Experimental results

## ZnGeP2 (I-42d, chalcopyrite)
Lab-measured results
unit cell: a = 5.467 Å, c = 10.715 Å